Laboratory data

- CaFeAs3O7(H2O)3 (lazarenkoite): unit cell (measured) a = 21.8 Å, b = 12.64 Å, c = 8.4 Å
- Ca (α, 299 K): unit cell (measured) a = 5.59 Å
- Xe (Fm-3m, fcc, 4 K): unit cell (measured) a = 6.13 Å
- SrO (cubic): unit cell (measured) a = 5.16 Å
- Cr0.014U0.986 (β-U, 993 K): unit cell (measured) a = 10.76 Å, c = 5.65 Å
- NbTe4 (tetragonal, subcell of a 2a x 2b x 3c supercell): unit cell (measured) a = 6.5 Å, c = 6.82 Å
- Nd12B11O31F7 (triclinic): unit cell (measured) a = 7.6 Å, b = 7.64 Å, c = 13.66 Å
- NbBr4 (powder, orthorhombic cell, Z = 8): unit cell (measured) a = 7.18 Å, b = 12.22 Å, c = 12.85 Å
- Ba10(CrO4)6Cl2 (P63/m, apatite): unit cell (measured) c = 7.76 Å
- V2O5 (orthorhombic): unit cell (measured) a = 11.51 Å, b = 4.37 Å, c = 3.56 Å
- AlN (2H): unit cell (measured) a = 3.11 Å, c = 4.98 Å
- BaGa0.8Fe11.2O19 (ceramic, M-type hexaferrite, sintered with 3 wt% Bi2O3 aid, 298 K): unit cell (measured) a = 5.88 Å, c = 23.21 Å
- La0.5Ag0.5Fe12O19 (P63/mmc, magnetoplumbite, along c, 298 K): unit cell (measured) c = 22.85 Å
- ErAlSi (YAlGe type): unit cell (measured) a = 3.97 Å, b = 10.16 Å
- Be (hcp): unit cell (measured) a = 2.27 Å, c = 3.59 Å
- MgAl2O4 (Fd-3m, powder, spinel): unit cell (measured) a = 8.07 Å